Values from experiment

PbSe (n-type, 1% Sb doped, FTIR absorption, 300 K) | measured | optical gap 0.25 eV
GaN (powder, photoacoustic spectroscopy, 298 K) | measured | optical gap 3.45 eV
Si0.8H0.2 (amorphous, film, a-Si:H, 20 at.% H, reactively sputtered) | measured | optical gap 1.92 eV
Bi2MoO6 (direct transition assumed, diffuse reflectance Tauc plot) | measured | optical gap 2.72 eV